Reported measurements

Cu(UO2)2(PO4)2(H2O)8 (P4/n, metatorbernite) by measurement -> unit cell a = 6.972 Å, c = 17.277 Å